Reported measurements

## Ag (473 K)
Experimental results
thermal conductivity: 412 W/(m K)

## Ir
Experimental results
thermal conductivity: 146.4 W/(m K)

## KAl2(AlSi3O10)(OH)2 (muscovite, typical value, natural mica, along normal to layers, 873.2 K)
Experimental results
thermal conductivity: 0.6 W/(m K)

## Cu0.706Zn0.294 (wrought, 273 to 373 K)
Experimental results
thermal conductivity: 120 W/(m K)

## Au (573 K)
Experimental results
thermal conductivity: 305 W/(m K)

## Ni0.747Al0.253 (polycrystal, nominal composition, 300 K)
Experimental results
thermal conductivity: 30.96 W/(m K)

## CaLa2S4 (cubic, 300 K)
Experimental results
thermal conductivity: 1.7 W/(m K)

## SiO2 (amorphous, fused silica, 273 K)
Experimental results
thermal conductivity: 1.32 W/(m K)

## W
Experimental results
thermal conductivity: 159 W/(m K)

## Ni0.889Cr0.111 (nominal binary alloy, composition converted from weight %, 673 K)
Experimental results
thermal conductivity: 24.6 W/(m K)

## Al2O3 (sapphire, along a, 366 K)
Experimental results
thermal conductivity: 26 W/(m K)

## Pt (approximate, at unspecified elevated temperature)
Experimental results
thermal conductivity: 69.2 W/(m K)

## Li (solid at the melting point)
Experimental results
thermal conductivity: 71 W/(m K)

## Hg (solid, in the basal plane, 197 K)
Experimental results
thermal conductivity: 25.9 W/(m K)

## TiB2 (298 K)
Experimental results
thermal conductivity: 98 W/(m K)

## AlN (P63mc, polycrystal, wurtzite, polycrystalline substrate, lower-conductivity grade)
Experimental results
thermal conductivity: 70 W/(m K)

## Ru0.5Pd0.5Sb3 (skutterudite, lattice part)
Experimental results
thermal conductivity: 2.9 W/(m K)

## Bi2Te3 (p-type, electrical conductivity 400 S/cm, 306 K)
Experimental results
thermal conductivity: 2.1 W/(m K)

## Ir (1200 K)
Experimental results
thermal conductivity: 117 W/(m K)

## Gd (194 K)
Experimental results
thermal conductivity: 13 W/(m K)

## Mo (fiber, 298 K)
Experimental results
thermal conductivity: 145 W/(m K)

## W (polycrystal, 600 K)
Experimental results
thermal conductivity: 139 W/(m K)

## GaAs (F-43m, 500 K)
Experimental results
thermal conductivity: 27 W/(m K)

## ThO2 (single crystal or low-porosity sintered, 673 K)
Experimental results
thermal conductivity: 5.86 W/(m K)

## BeO (P63mc, ceramic, wurtzite, 1273 K)
Experimental results
thermal conductivity: 20.3 W/(m K)

## HgTe0.4Se0.6 (F-43m, polycrystal, zincblende, lattice part, 293 K)
Experimental results
thermal conductivity: 0.74 W/(m K)

## TiC (ceramic, cubic)
Experimental results
thermal conductivity: 17.1 W/(m K)

## NaCl (at 0 or 20 C, 293 K)
Experimental results
thermal conductivity: 7.1 W/(m K)

## Bi (polycrystal, 200 K)
Experimental results
thermal conductivity: 10 W/(m K)

## Pr0.9Ca0.1CoO3 (358 K)
Experimental results
thermal conductivity: 1.9 W/(m K)

## V (Im-3m, bcc, 293 K)
Experimental results
thermal conductivity: 29.2 W/(m K)

## Cd (in the basal plane, 298 K)
Experimental results
thermal conductivity: 103.6 W/(m K)